Measurements on Fe yield a Curie temperature of 1040 K. By experiment, one obtains for Mn5Ge2 (low-temperature phase of undetermined structure, annealed at about 770 K) a Curie temperature of 710 K.